Experimental results

[measured] Nb (polycrystal, as-sintered bar, before cold rolling): Vickers hardness = 0.8 GPa
[measured] MoSi2 (polycrystal): Vickers hardness = 9.8 GPa